composition	static permittivity (experimental)
LiNbO3 (clamped, along a)	42
Si3N4 (ceramic, approximate value)	6
BeO (ceramic, at MHz frequencies, 298 K)	5.8
SnO2 (from infrared, 10-50 um, in the basal plane, 298 K)	14
ZnS (F-43m, sphalerite)	8.32
BaTiO3 (poled, hydrothermally synthesized)	5000
LiNbO3 (unclamped (constant stress), in the basal plane)	85.2
CaCO3 (R-3c, calcite, at 75 cm wavelength (about 400 MHz), along c)	8
ZrO2 (film, rf-sputtered gate insulator, room-temperature process)	25
CaCO3 (R-3c, calcite, at 400 MHz, in the basal plane)	8.5
Pb(Yb0.5Nb0.5)0.55Ti0.45O3 (poled, free (constant stress), along [001])	2000
S (sublimed, 0.1-1 kHz, 298 K)	3.69